[lab-measured] NaLiS (P4/nmm, anti-PbFCl): unit cell = a = 4.03 Å, c = 6.5 Å
[lab-measured] Ca3GeO5 (R3m, 9R): unit cell = a = 7.19 Å, c = 25.24 Å
[lab-measured] KCl (291 K): unit cell = a = 6.29 Å
[lab-measured] SrF2 (Fm-3m, fluorite type): unit cell = a = 5.8 Å
[lab-measured] Ti0.85Rh0.15 (Im-3m, β-Ti, annealed at 600 to 1000 C): unit cell = a = 3.21 Å
[lab-measured] Y3FeB7 (Y3FeB7 type, 298 K): unit cell = c = 9.33 Å
[lab-measured] Sm2Fe17N2.5: unit cell = a = 8.73 Å, c = 12.64 Å
[lab-measured] Ti3Ir (Pm-3n, Cr3Si type (A15)): unit cell = a = 5.01 Å
[lab-measured] Ni0.5(VO)(PO4)(H2O)1.5: unit cell = a = 10.34 Å, b = 9.35 Å, c = 9.73 Å
[lab-measured] Cu2BaSnSe4 (orthorhombic): unit cell = b = 11.24 Å
[lab-measured] LuPtSn (P-62m, Fe2P type): unit cell = a = 7.38 Å, c = 3.9 Å
[lab-measured] CoGe1.431Se1.385 (cubic): unit cell = a = 8.3 Å